| compound | Curie-Weiss temperature [K], measured |
|---|---|
| CuSO4(H2O)5 (field perpendicular to the near-uniaxial magnetic axis) | 2 |
| Au0.981Co0.019 | -162 |